Reported measurements

Task: give the experimental result for Ca3Al2Si3O12 (Ia-3d, garnet, octahedral Y site, for Al-O).
Answer: bond length 1.9 Å